Experimental results

As measured, Pr is found to have a resistivity of 67.6 μΩ cm.
As measured, Cu (bulk) is found to have a resistivity of 1.68 μΩ cm.